InAs0.35P0.65 (film, strained multiple quantum well, approximate, with InP) | experimental | size of the conduction band offset 260 meV
In0.53Ga0.47As (with In0.52Al0.48As) | experimental | size of the conduction band offset 500 meV